- KIO4 (3d5/2, for I): core-level binding energy (experimental) 625.4 eV
- KF (2s, for K): core-level binding energy (experimental) 378.7 eV
- NaCl (2s, for Cl): core-level binding energy (experimental) 270.3 eV
- PbO2 (film, O 1s, lattice oxygen component, electrodeposited undoped coating, for O): core-level binding energy (experimental) 529.16 eV
- C3N4 (powder, graphitic, N 1s, two-coordinate N in C-N=C, nanosheets, for N): core-level binding energy (experimental) 398.7 eV
- Dy2O3 (3d5/2, relative to vacuum level, for Dy): core-level binding energy (experimental) 1303.6 eV
- GeO2 (3d, for Ge): core-level binding energy (experimental) 32.7 eV
- YBa2Cu3O7 (ceramic, 5s, oxygen content not exactly stated, for Ba): core-level binding energy (experimental) 30 eV
- NOClO4 (solid, N 1s, NO+ ion, for N): core-level binding energy (experimental) 409 eV
- KF (1s, relative to vacuum level, for F): core-level binding energy (experimental) 687 eV
- Te (3p3/2, for Te): core-level binding energy (experimental) 820 eV
- BiOBr (powder, 1s, Bi-O component, for O): core-level binding energy (experimental) 529.3 eV
- TaC0.92 (disordered, 4f7/2, for Ta): core-level binding energy (experimental) 23.43 eV
- Yb (4d5/2, for Yb): core-level binding energy (experimental) 182.4 eV
- KF (2p3/2, for K): core-level binding energy (experimental) 292.3 eV
- Cu2ZnSnS4 (2p1/2, for Zn): core-level binding energy (experimental) 1045.4 eV